Dicobalt boride (Co₂B) has a band gap of 0 eV. It is a metal. Cobalt gallate (CoGa₂O₄) is known to have a band gap of 3.55 eV.